Measured properties

compound, source, density [g/cm³]
Mo2C (directly measured density), experimental, 9.2